Measured properties

By experiment, one obtains for In2Te3 (α, 298 K) a band gap of 1.1 eV.
Measurements on B (R-3m, β-rhombohedral, indirect interband, E parallel to c, extrapolated to 0 K, along c, 0 K) yield a band gap of 1.5 eV.
By experiment, one obtains for Al0.3Ga0.7As (298 K) a band gap of 1.8 eV.
By experiment, one obtains for ZnTe (F-43m, zincblende) a band gap of 2.3 eV.
By experiment, one obtains for Si (300 K) a band gap of 1.11 eV.
By experiment, one obtains for CdS (hexagonal, direct, near 0 K, 0 K) a band gap of 2.58 eV.
By experiment, one obtains for GaInP2 (film, direct, partially CuPt-B ordered, order parameter 0.23, electro-absorption, 298 K) a band gap of 1.89 eV.
Measurements on PbS (Fm-3m, NaCl type, direct, 300 K) yield a band gap of 0.42 eV.
Measurements on Si (amorphous, film, solar-cell absorber, hydrogenated a-Si:H) yield a band gap of 1.75 eV.
Measurements on GaAs (F-43m, zincblende, 300 K) yield a band gap of 1.44 eV.
By experiment, one obtains for HfO2 (approximate value) a band gap of 5.68 eV.
Measurements on AlN (P63mc, wurtzite, approximate value) yield a band gap of 6.0 eV.
Measurements on Tl4GeSe4 (monoclinic) yield a band gap of 1.6 eV.
Measurements on PbSe (direct, 0 K) yield a band gap of 0.17 eV.
Measurements on GaAs (100 K) yield a band gap of 1.5 eV.
Measurements on V2O5 (indirect) yield a band gap of 2.2 eV.